Values from experiment

Y2O3 (from n squared) | lab-measured | electronic permittivity 3.7
CuGeO3 (along y) | lab-measured | electronic permittivity 3
GaN (direction not distinguished) | lab-measured | electronic permittivity 5.35
LiCl (Fm-3m, rock salt) | lab-measured | electronic permittivity 2.79
SiO2 (α-quartz) | lab-measured | electronic permittivity 2.4
GaAs0.55Sb0.45 (film, 77 K) | lab-measured | electronic permittivity 11.1
AgCl (298 K) | lab-measured | electronic permittivity 3.92
TlBr (Pm-3m, CsCl type) | lab-measured | electronic permittivity 5.34
CeB6 (film, imperfect film; bound-electron part) | lab-measured | electronic permittivity 14
Gd2O3 | lab-measured | electronic permittivity 4
CdS | lab-measured | electronic permittivity 5.3
ZnTe (ZnS structure) | lab-measured | electronic permittivity 7.28
LiI (low temperature) | lab-measured | electronic permittivity 3.89
Na0.65Ca0.35Al1.35Si2.65O8 (plagioclase, var. andesine, at optical frequencies) | lab-measured | electronic permittivity 2.41
InP (F-43m, zincblende, 300 K) | lab-measured | electronic permittivity 9.66
RbI (Fm-3m, NaCl structure, square of refractive index) | lab-measured | electronic permittivity 2.63
BN (optical dielectric constant) | lab-measured | electronic permittivity 4.5
PbTiO3 (tetragonal, along c) | lab-measured | electronic permittivity 7.081
Pb0.61Sn0.39Te (8e+17 carriers per cm³, p-type, 80 K) | lab-measured | electronic permittivity 60
AgI | lab-measured | electronic permittivity 4.9
LiBr (Fm-3m, NaCl structure, 290 K) | lab-measured | electronic permittivity 3.16
C60 (fullerene solid, zero-energy limit from electron energy loss) | lab-measured | electronic permittivity 3.6
MgO (square of refractive index) | lab-measured | electronic permittivity 3
KBr | lab-measured | electronic permittivity 2.42